Reported measurements

compound, source, density [g/cm³]
"Pu (alpha, simple monoclinic, calculated from unit cell, 294 K)", experimental, 19.86